Reported measurements

As measured, Na10Be4Si4O17 (P-43m) is found to have a unit cell of a = 7.281 Å. Ce2O3 (P-3m1, D5_2 type) was studied experimentally, and its unit cell equals a = 3.89 Å, c = 6.07 Å. Sr2CdGe2OS6 (tetragonal) was studied experimentally, and its unit cell equals a = 9.608 Å. LaN was studied experimentally, and its unit cell equals a = 5.3 Å. As measured, Zr5Ge4 (P41212, Zr5Si4 type) is found to have a unit cell of a = 7.24 Å, c = 13.16 Å. Pd (Fm-3m, native mineral) was studied experimentally, and its unit cell equals a = 3.89 Å. As measured, Cu0.5Ni0.5Fe2O4 (Fd-3m, ceramic, spinel) is found to have a unit cell of a = 8.37 Å. As measured, Na2Mn5FeAl(PO4)6 (bobfergusonite, monoclinic) is found to have a unit cell of b = 12.486 Å. As measured, In(OH)3 (Im-3, cubic) is found to have a unit cell of a = 7.923 Å. As measured, Sb5O7I (2MC (alpha)) is found to have a unit cell of a = 6.772 Å, b = 12.726 Å, c = 13.392 Å. Fe (Im-3m, film, bcc, out-of-plane, electrodeposited on GaAs at room temperature, likely oxygen impurities) was studied experimentally, and its unit cell equals a = 2.861 Å. As measured, LiCuBP2O8(H2O)3 (hexagonal) is found to have a unit cell of a = 9.52 Å, c = 15.438 Å. As measured, GaSb (F-43m, zincblende, 298 K) is found to have a unit cell of a = 6.092 Å. Li2In2GeS6 (monoclinic) was studied experimentally, and its unit cell equals a = 12.165 Å, b = 7.084 Å, c = 12.131 Å. As measured, YTa0.85Nb0.15O4 (powder, M' (monoclinic), doped with Eu3+ and Tb3+) is found to have a unit cell of a = 5.299 Å, b = 5.476 Å, c = 5.072 Å. Mg0.9678Ag0.0322 (P63/mmc, hcp (A3), quenched solid solution) was studied experimentally, and its unit cell equals a = 3.191 Å, c = 5.17 Å. RbFeF4 (α, orthorhombic, 298 K) was studied experimentally, and its unit cell equals c = 7.62 Å. As measured, SiO2 (high tridymite (hexagonal), 733 K) is found to have a unit cell of a = 5.05 Å, c = 8.27 Å. As measured, Ag0.9844Ge0.0156 (α solid solution) is found to have a unit cell of a = 4.086 Å. As measured, Mg3P2 (Mn2O3 type) is found to have a unit cell of a = 12.03 Å. As measured, MgSiP2 (I-42d, chalcopyrite, 298 K) is found to have a unit cell of c = 10.114 Å. As measured, Al2O3 (hexagonal) is found to have a unit cell of a = 4.763 Å, c = 13.003 Å. As measured, Bi2Sr2CuO6 (Bi2201, orthorhombic) is found to have a unit cell of a = 5.361 Å, b = 5.37 Å. As measured, Na3Ca4(H2O)60Al11Si85O192 (mutinaite) is found to have a unit cell of a = 20.201 Å, b = 19.991 Å, c = 13.469 Å. As measured, Ca3N2 (Ia-3, powder, α, anti-α-Mn2O3 type) is found to have a unit cell of a = 11.473 Å. As measured, PrFe7 (defect Th2Zn17 type) is found to have a unit cell of a = 8.582 Å, c = 12.462 Å. Sr1.85Mg0.1Eu0.05Si5N8 (powder) was studied experimentally, and its unit cell equals a = 5.709 Å, b = 6.804 Å, c = 9.338 Å. HfC (Fm-3m, NaCl type) was studied experimentally, and its unit cell equals a = 4.639 Å. As measured, LiH (Fm-3m, rock-salt, 6LiH isotopic composition, 513 K) is found to have a unit cell of a = 4.122 Å. Mg0.65Fe0.39Al1.96O4 (Fd-3m, spinel, natural pleonaste) was studied experimentally, and its unit cell equals a = 8.12 Å. As measured, Mo2N (tetragonal) is found to have a unit cell of a = 4.18 Å, c = 4.02 Å. Sc5Cl8N was studied experimentally, and its unit cell equals a = 17.85 Å, b = 3.55 Å, c = 12.09 Å.